CsFeF4 (α, relative to α-Fe at room temperature, for Fe, 78 K) by measurement -> isomer shift 0.54 mm/s
FeCoF5(H2O)7 (relative to metallic Fe, for Fe, 80 K) by measurement -> isomer shift 0.53 mm/s
Fe(BF4)2(H2O)6 (relative to iron metal, for Fe, 100 K) by measurement -> isomer shift 1.2 mm/s
Ba(SnF3)2 (against alpha-Sn, for Sn, 80 K) by measurement -> isomer shift 1.08 mm/s
AuEr (against Pt source; phase with quadrupole splitting, for Au, 4.2 K) by measurement -> isomer shift 7.48 mm/s
Ca2Mg4.7Fe0.3Si8O22(OH)2 (amphibole, relative to Fe; octahedral Fe2+, area fraction 0.31, for Fe, 77 K) by measurement -> isomer shift 1.3 mm/s
KIO4 (127I, relative to ZnTe, for I, 20 K) by measurement -> isomer shift 0.68 mm/s
SnO (black, relative to SnO2, for Sn) by measurement -> isomer shift 2.71 mm/s
FeCrO3 (α (haematite), relative to natural iron, doublet, for Fe, 300 K) by measurement -> isomer shift 0.26 mm/s
KIO4 (129I, relative to ZnTe source, for I) by measurement -> isomer shift -2.3 mm/s
Na2IrCl5(H2O) (relative to Ir metal, for Ir, 4.2 K) by measurement -> isomer shift -1.97 mm/s
Pt60Ni15P25 (amorphous, relative to Pt metal, for Pt) by measurement -> isomer shift -0.26 mm/s